- HfO2 (tetragonal): band gap (measured) 5.9 eV
- ZnTe (F-43m, sphalerite): band gap (measured) 2.1 eV
- NiO (probably optical gap): band gap (measured) 4.2 eV
- Si (intrinsic, 300 K): band gap (measured) 1.12 eV
- WO3 (film, undoped film): band gap (measured) 2.62 eV
- Bi2Te2Se (maximum of Bi2Te3-Bi2Se3 alloy series, near this composition): band gap (measured) 0.29 eV
- PbGa4S7: band gap (measured) 3.08 eV
- ZrS3 (ZrSe3 type, indirect, thermomodulation spectroscopy): band gap (measured) 2.1 eV